Experimental results

composition & method & unit cell \\
\hline
NaCaBa3Y(CO3)6(H2O)3 (mckelveyite-(Y), monoclinic) & experiment & a = 15.821 Å, b = 9.136 Å, c = 13.752 Å \\
Cu2CdSnSe4 (tetragonal) & experiment & c = 11.39 Å \\
CoSb2O6 (trirutile) & experiment & a = 4.64 Å, c = 9.25 Å \\
Li7Si2 & experiment & a = 7.99 Å, b = 15.21 Å, c = 4.43 Å \\
AlN (powder, self-propagating synthesis powder) & experiment & a = 3.115 Å, c = 4.984 Å \\
RbHgCl3 (cubic) & experiment & a = 5.219 Å \\
La2Ce2O7 (Fm-3m, disordered fluorite) & experiment & a = 5.57 Å \\
Tl2Cu(CO3)2 & experiment & a = 7.583 Å, b = 9.799 Å, c = 9.119 Å \\
(Sn0.58Bi0.42Se)1.157VSe2 (film, misfit layer, VSe2 sublattice) & experiment & a = 3.466 Å \\
Cu2Ge0.75Sn0.25Se3 (tetragonal) & experiment & a = 5.6 Å, c = 11.08 Å \\
MoS2 (hP6) & experiment & a = 3.16 Å \\
TiSe (hexagonal) & experiment & a = 3.566 Å, c = 6.233 Å \\